Laboratory data

Measurements on Ti (hexagonal, 298 K) yield a thermal conductivity of 0.2 W/(cm K).
By experiment, one obtains for GaAs (solid at the melting point, 1511 K) a thermal conductivity of 0.07 W/(cm K).
Measurements on Y3Al5O12 (Nd-doped, 1.4e20 cm-3, 76 K) yield a thermal conductivity of 0.79 W/(cm K).
By experiment, one obtains for Na (Im-3m, bcc, 295 K) a thermal conductivity of 1.4 W/(cm K).
By experiment, one obtains for Mo (1600 K) a thermal conductivity of 0.95 W/(cm K).
Measurements on Al2SiO4F2 (topaz, natural colorless topaz, some OH may replace F, along b, 793.2 K) yield a thermal conductivity of 0.07 W/(cm K).
By experiment, one obtains for TiNi (B2 (parent phase), near-equiatomic alloy, typical value) a thermal conductivity of 0.18 W/(cm K).
Measurements on C (Fd-3m, diamond, natural type IIa) yield a thermal conductivity of 20 W/(cm K).
By experiment, one obtains for CaSnO3 (specimen density 5.08 g/cm3, 0.57% water absorption, 411 K) a thermal conductivity of 0.032 W/(cm K).
Measurements on Si (crystalline, 300 K) yield a thermal conductivity of 1.5 W/(cm K).
By experiment, one obtains for ZnFe2O4 (ceramic, sintered at 1300 C, 463 K) a thermal conductivity of 0.041 W/(cm K).
Measurements on C (Fd-3m, diamond, single-crystal CVD diamond) yield a thermal conductivity of 24 W/(cm K).